Reported measurements

According to lab measurements, NaCl (Fm-3m, NaCl structure, adiabatic, 4.2 K) has an elastic constant C11 of 57 GPa.

According to lab measurements, Be3Al2Si6O18 (beryl) has an elastic constant C11 of 290 GPa.

In the laboratory, KBr (fcc, isothermal, converted from adiabatic, 300 K) shows an elastic constant C11 of 34 GPa.

According to lab measurements, KCl (295.95 K) has an elastic constant C11 of 41 GPa.